Reported measurements

According to lab measurements, UGa2 (P6/mmm, AlB2 type) has a Curie-Weiss temperature of 125.5 K.